Reported measurements

- CuBr (F-43m, sphalerite, 300 K): unit cell (lab-measured) a = 5.692 Å
- HfH1.7 (cubic): unit cell (lab-measured) a = 4.713 Å
- Bi2Fe4O9 (powder, mullite-type): unit cell (lab-measured) a = 7.977 Å, b = 8.442 Å, c = 6.005 Å
- Ni2Si (powder, δ): unit cell (lab-measured) a = 7.066 Å
- YbH2: unit cell (lab-measured) a = 5.92 Å, b = 3.57 Å, c = 6.8 Å
- PrSBr (β, monoclinic, P21/b setting, unique axis c): unit cell (lab-measured) a = 6.98 Å, b = 6.93 Å, c = 7.09 Å
- Ni(NH4)2P4O12(H2O)7: unit cell (lab-measured) a = 13.841 Å, b = 9.621 Å, c = 7.482 Å
- Sb2Se3 (orthorhombic): unit cell (lab-measured) a = 11.78 Å, b = 3.97 Å, c = 11.63 Å
- CdI2 (P-3m1, CdI2 type): unit cell (lab-measured) c = 6.859 Å
- CoSO4: unit cell (lab-measured) a = 6.522 Å, b = 7.871 Å, c = 5.198 Å
- Sr2GaMnO5 (brownmillerite, Ima2 setting): unit cell (lab-measured) a = 16.124 Å, b = 5.563 Å, c = 5.403 Å
- HfC0.90 (299 K): unit cell (lab-measured) a = 4.638 Å
- Cu2Te (C_h): unit cell (lab-measured) a = 4.188 Å, c = 7.251 Å
- Ti0.75Pt0.25O2 (P42/mnm, powder, rutile): unit cell (lab-measured) a = 4.585 Å, c = 3.007 Å
- OsSb2 (loellingite): unit cell (lab-measured) c = 3.21 Å
- Ni50Mn37Sn13 (martensite): unit cell (lab-measured) a = 4.313 Å, b = 2.87 Å, c = 8.401 Å
- (La0.20Sm0.20Dy0.21Er0.20Nd0.19)2O3 (powder, B-type monoclinic, annealed at 1100 C): unit cell (lab-measured) a = 14.242 Å, b = 3.615 Å, c = 8.857 Å
- PrOCl (P4/nmm, PbFCl type): unit cell (lab-measured) a = 4.04 Å, c = 6.79 Å
- La2O2S (hexagonal): unit cell (lab-measured) a = 4.045 Å
- SmS (black semiconducting (divalent)): unit cell (lab-measured) a = 5.97 Å
- ErNiSn2 (LuNiSn2 type): unit cell (lab-measured) a = 15.986 Å, b = 4.399 Å, c = 14.47 Å
- V3Ni5Ge2 (I-43m, α-Mn type (χ phase)): unit cell (lab-measured) a = 8.928 Å
- Cs2LiScCl6 (R-3m, 12L): unit cell (lab-measured) a = 7.3 Å, c = 36.01 Å
- MgO (fcc oxide): unit cell (lab-measured) a = 4.21 Å